According to lab measurements, CoCrFeMnNi (fcc) has a unit cell of a = 3.597 Å.